{"formula": "Fe0.8Cu0.2 (bcc, nanocrystalline metastable alloy)", "source": "measured", "magnetic order": "ferromagnetic"}
{"formula": "YBa2Cu3O6.37", "source": "measured", "magnetic order": "antiferromagnetic"}
{"formula": "NdRhIn5 (zero-field ground state)", "source": "measured", "magnetic order": "antiferromagnetic"}
{"formula": "KFeF4 (quasi-two-dimensional)", "source": "measured", "magnetic order": "antiferromagnetic"}
{"formula": "Ba2IrO4", "source": "measured", "magnetic order": "antiferromagnetic"}
{"formula": "Ni(SbF6)2 (at about 10 K)", "source": "measured", "magnetic order": "antiferromagnetic"}
{"formula": "TlMnF4(H2O) (1.3 K)", "source": "measured", "magnetic order": "antiferromagnetic"}
{"formula": "SmFeAsO0.9F0.1 (P4/nmm, powder, ZrCuAsSi type)", "source": "measured", "magnetic order": "antiferromagnetic"}
{"formula": "Fe0.7Ni0.3 (before annealing, mainly bcc)", "source": "measured", "magnetic order": "ferromagnetic"}
{"formula": "CoO (f.c.c.)", "source": "measured", "magnetic order": "antiferromagnetic"}
{"formula": "RbMg0.65Co0.35F3 (6H)", "source": "measured", "magnetic order": "ferrimagnetic"}
{"formula": "Bi0.8Ba0.2Fe0.8Ti0.2O3 (collinear)", "source": "measured", "magnetic order": "antiferromagnetic"}
{"formula": "CoO (MgO type)", "source": "measured", "magnetic order": "antiferromagnetic"}
{"formula": "Co5(OH)8(H2O)2(NO3)2", "source": "measured", "magnetic order": "ferrimagnetic"}
{"formula": "KNiF3 (Pm-3m, cubic)", "source": "measured", "magnetic order": "antiferromagnetic"}
{"formula": "PrB4 (P4/mbm, UB4 type)", "source": "measured", "magnetic order": "ferromagnetic"}
{"formula": "NiCo (fcc)", "source": "measured", "magnetic order": "ferromagnetic"}
{"formula": "GdB6 (Pm-3m, CaB6 type)", "source": "measured", "magnetic order": "antiferromagnetic"}
{"formula": "GdCu", "source": "measured", "magnetic order": "antiferromagnetic"}
{"formula": "La0.5Sr0.5MnO3", "source": "measured", "magnetic order": "ferromagnetic"}
{"formula": "Nd2Co7Fe7B", "source": "measured", "magnetic order": "ferromagnetic"}
{"formula": "LaCoAsO", "source": "measured", "magnetic order": "ferromagnetic"}
{"formula": "FePd (P4/mmm, film, L1_0, 4.5 nm epitaxial film on MgO(100))", "source": "measured", "magnetic order": "ferromagnetic"}
{"formula": "ErCo2B2C", "source": "measured", "magnetic order": "antiferromagnetic"}